Experimental results

composition	isomer shift (experimental) [mm/s]
Fe2O3 (hematite (α), relative to alpha-Fe, for Fe, 298 K)	0.38
Ga2Te3 (against ZnTe source, for Te)	0.37
YSr2Cu2.78Fe0.01(PO4)0.21O7 (Pmmm, polycrystal, vs metallic Fe at RT; species A, fourfold planar Cu(1) site, for Fe, 298 K)	0.089
EuAg2Si2 (relative to 151Sm2O3 source, for Eu)	-11.4
Cs2(AuBr2)(AuBr4) (powder, Au(III) site; reference stated as -1.276 mm/s shift relative to alpha-Fe, for Au, 16 K)	1.41
Fe2O3 (R-3c, hematite, against alpha-Fe; natural hematite in desert soil, for Fe)	0.4
CsFeF4 (α, relative to α-Fe at room temperature, for Fe, 78 K)	0.54
SnMo6S8 (relative to BaSnO3, for Sn, 80 K)	3.72
FeS2 (pyrite, against alpha-Fe; natural mineral in paleosol, for Fe)	0.32
Sb2O3 (orthorhombic, relative to 121Sb in SnO2, for Sb, 80 K)	-11.33
NaI (129I, against ZnTe source at 77 K, for I, 77 K)	-0.46
YbSO4 (relative to TmAl2 source, 170Yb, for Yb)	-0.42